Reported measurements

Ge6Li11 (Cmcm, X-ray density) by measurement -> density 3 g/cm³
Np (orthorhombic) by measurement -> density 20 g/cm³
Mg2Ge (298 K) by measurement -> density 3.1 g/cm³
GdB4 by measurement -> density 6.4 g/cm³